Values from experiment

Experiments find that Ti (β, for Ti) has an activation energy of diffusion of 153 kJ/mol.
Experiments find that Fe (Fm-3m, polycrystal, γ, for P, 1223 to 1573 K) has an activation energy of diffusion of 193.4 kJ/mol.
Experiment gives Fe (for Sb, 1073 to 1173 K) an activation energy of diffusion of 278.8 kJ/mol.
Experiments find that Ce (polycrystal, γ, for Ce, 801 to 965 K) has an activation energy of diffusion of 153.2 kJ/mol.
Experiment gives Au (for Hg, 500 to 1030 K) an activation energy of diffusion of 157 kJ/mol.
Experiment gives Nb (polycrystal, for U, 2073 to 2273 K) an activation energy of diffusion of 321.1 kJ/mol.
Experiments find that ZrO2 (for O) has an activation energy of diffusion of 188.2 kJ/mol.
Experiments find that Ti0.17U0.83 (intrinsic diffusion, 16.5-18 at.% Ti, for Ti) has an activation energy of diffusion of 167.5 kJ/mol.